formula	linear thermal expansion coefficient (experimental) [10⁻⁶/K]
CuBr (303 to 348 K)	20.7
Y3Al5O12 (Ia-3d, along [110])	7.7
Ga	18.3
Ti3Al (296 to 1273 K)	12
Nb0.019Ta0.981 (provisional smoothed values, annealed, 293 K)	6.5
Al2O3 (along c, 773 K)	9.2
Cu3Al2 (δ)	15.1
ZrC (ceramic, hot-pressed or sintered, 298 to 1073 K)	6.66
Al (99.4+% purity, 293 K)	22.5
Fe3O4 (Fd-3m, inverse spinel, 973 K)	19.05
HfO2 (monoclinic, along c, 301 to 535 K)	11
CaF2 (ceramic)	18.6
Cr (1900 K)	19
LiAlSiO4 (β-eucryptite, Al/Si disordered, along c, 20 to 298 K)	-8.53
Au (14 K)	0.78
Mg (P63/mmc, hcp, in the basal plane, 373 to 473 K)	27.8
BeO (ceramic, 99.25% BeO, about 95% dense, 323 to 1273 K)	8.85
Al0.8Ga0.2PO4 (powder, low-cristobalite, along c)	35.4
SiO2 (amorphous, fused quartz, 293 to 333 K)	0.4
Al (293 to 573 K)	25.4
ZnTe (negative minimum of expansion, 28 K)	-0.68
LaF3 (tysonite, along c, 300 K)	10.7
BaSnO3 (ceramic, 95% dense, 300 to 1773 K)	9.3
BeO (700 K)	7
Cu (polycrystal, 82 to 289 K)	14.1
ZnO (approximate value, along c, 273 to 673 K)	5
MgCO3 (R-3c, magnesite, in the basal plane, 298 K)	5.5
Ag (100 K)	14.3
Os (600 K)	5.5
Tl (mean value)	29
AgGa0.58In0.42Se2 (along c, 298 to 633 K)	-12.1
BeAl2O4 (chrysoberyl, Pbnm setting, along a, 298 to 963 K)	7.4